Laboratory data

composition & method & Grüneisen parameter \\
\hline
ZrSiO4 (I41/amd, zircon, from thermal expansion, bulk modulus and specific heat) & experiment & 0.89 \\
S & experiment & 1.1 \\
Zn & experiment & 2.4 \\
Si (300 K) & experiment & 0.44 \\
Y2O3 (bcc, high-temperature limit) & experiment & 1.1 \\
Al71.7Pd19.4Mn8.9 (icosahedral quasicrystal, approximate value) & experiment & 1.6 \\
Mo & experiment & 1.5 \\
KI & experiment & 1.4 \\
Fe & experiment & 1.7 \\
Ag (nominal value, 300 K) & experiment & 2.4 \\
CuCl (298 K) & experiment & 0.84 \\
Au (derived from tabulated expansion, bulk modulus, density and specific heat) & experiment & 2.9 \\
LiBr (Fm-3m, rock salt, 300 K) & experiment & 1.8 \\
PbS (polycrystal, 320 K) & experiment & 2 \\
LiCl (Fm-3m, rock salt, 295 K) & experiment & 1.8 \\
Mo (derived from tabulated expansion, bulk modulus, density and specific heat) & experiment & 1.6 \\
Mg & experiment & 1.5 \\
KCoF3 (Pm-3m, cubic perovskite, thermodynamic, from expansion, bulk modulus and heat capacity, 298 K) & experiment & 1.6 \\
Cu (298 K) & experiment & 1.9 \\
Zn2SiO4 (willemite, high-temperature limit) & experiment & 0.52 \\
KCl (298 K) & experiment & 1.6 \\
Mg & experiment & 1.5 \\
Al (derived from expansion, compressibility and heat capacity) & experiment & 2.2 \\
Mo (Im-3m, bcc) & experiment & 1.7 \\